composition	density (experimental) [g/cm³]
Ca3Si6O15(H2O)6 (okenite)	2.3
S (orthorhombic (α))	2.1
NiSb (breithauptite)	8.7
CaAlSiO4(OH) (P212121, vuagnatite, calculated from X-ray cell)	3.4
Ru (P63/mmc, hcp, calculated from X-ray cell)	12
BaSO4 (orthorhombic, 298 K)	4.5
TiS2 (P-3m1, C6 (CdI2 type), near-stoichiometric, slightly Ti-rich, 298 K)	3.2
Be (polycrystal, grade I-70A, contains minor BeO)	1.9
PuRe2 (P63/mmc, MgZn2 type)	18
MgC2	2.1
NiCl2 (R-3m)	3.5
NH4ReO4 (298 K)	4
YF3	5.1
KF (Fm-3m, B1)	2.5
Ir (cubic, specific gravity of mineral)	23
LaSmSiO5 (solid solution)	6.1
Np (298 K)	20
Sb2S3 (amorphous)	4.1
SiO2 (quartz (amethyst), pale purple gem)	2.6
Mg (from specific gravity, 293 K)	1.8
AlNa(SO4)2(H2O)12 (293 K)	1.7
AlPO4 (berlinite)	2.6
Ni (298 K)	9
K2Hg3Ge2S8 (α, orthorhombic)	4.7
Th(SO4)2(H2O)8 (P21/c, monoclinic, calculated from measured cell)	2.8
Zr (298 K)	6.6
SnS2 (P-3m1, trigonal)	4.5
KCu3(SO4)2OCl (Pna21, kamchatkite, measured specific gravity)	3.5
Al2SiO5 (andalusite, natural gem, 298 K)	3.2
Y3Al5O12 (297 K)	4.6
BaPtCl4(H2O)3	2.9
Ta2C	15